Laboratory data

[experimental] Fe0.3Co0.7TiO3 (ilmenite, for Fe, 4.2 K): hyperfine field = 95 kOe
[experimental] Bi3Fe5O12 (film, octahedral 16a site, for Fe): hyperfine field = 491 kOe
[experimental] LiFeNi3TeO8 (orthorhombic spinel-derived, octahedral B site, for Fe, 77 K): hyperfine field = 420 kOe
[experimental] Ni0.2Fe2.8O4 (Fd-3m, polycrystal, spinel, B (octahedral) site, for Fe, 298 K): hyperfine field = 461 kOe
[experimental] Eu1.5Y0.5PdSi3 (powder, R1 site, for Eu, 2 K): hyperfine field = 379 kOe
[experimental] YFe2 (amorphous, mean field, for Fe, 5 K): hyperfine field = 233 kOe
[experimental] FeCl2 (crystalline, approximate, for Fe, 0 K): hyperfine field = 3 kOe
[experimental] RbFeF4 (α, for Fe, 90 K): hyperfine field = 427 kOe
[experimental] FeCr2O4 (for Fe, 0 K): hyperfine field = 150 kOe
[experimental] Fe (film, α, α-Fe-like component of multiphase film on glass, for Fe, 298 K): hyperfine field = 332 kOe
[experimental] Bi0.7La0.3FeO3 (powder, for Fe, 298 K): hyperfine field = 503 kOe
[experimental] Fe0.9932Ti0.0068 (polycrystal, satellite spectrum, Fe atoms with Ti near neighbours, for Fe): hyperfine field = 307.3 kOe
[experimental] Eu3Fe5O12 (garnet, tetrahedral site, for Fe, 303 K): hyperfine field = 398 kOe
[experimental] Ni(IO3)2(H2O)2 (internal field, antiferromagnetic state, near 0 K, for I): hyperfine field = 3.4 kOe
[experimental] Fe (Im-3m, bcc, bulk value, for Fe, 298 K): hyperfine field = 330 kOe
[experimental] CuFeS2 (I-42d, chalcopyrite, for Fe, 300 K): hyperfine field = 350 kOe